Task: give the experimental result for Ru (600 K).
Answer: thermal conductivity 111 W/(m K)

Q: What thermal conductivity has been measured for Al2O3 (polycrystal, 98% dense, 850 K)?
A: 10 W/(m K).

Q: What thermal conductivity has been measured for Al69.2Pd22.6Mn8.2 (quasicrystal, microprobe composition, nominal Al71Pd21Mn8, 300 K)?
A: 2.2 W/(m K).

Q: What thermal conductivity has been measured for Si (high-resistivity)?
A: 155 W/(m K).

Q: What thermal conductivity has been measured for VC (Fm-3m, ceramic, NaCl type, 293 K)?
A: 24.7 W/(m K).

Q: What thermal conductivity has been measured for MoSi2 (293 K)?
A: 48.74 W/(m K).

Q: What thermal conductivity has been measured for Al2O3 (amorphous, film, thin film on silicon, one of two values reported)?
A: 2.4 W/(m K).

Q: What thermal conductivity has been measured for U (573 K)?
A: 31.4 W/(m K).